Measured properties

When NaBr (optical-frequency field of CO2 laser, not d.c.) is measured, the breakdown field is 0.91 MV/cm.
When SiO2 (amorphous, film, approximate, best samples, thermal oxide grown on β-SiC) is measured, the breakdown field is 8 MV/cm.
Researchers measured SiO2 (amorphous, film, median, 500 A gate oxide under TaSi2/n+ poly-Si gate) and found that its breakdown field is 9 MV/cm.
Researchers measured Y2O3 (film) and found that its breakdown field is 4.5 MV/cm.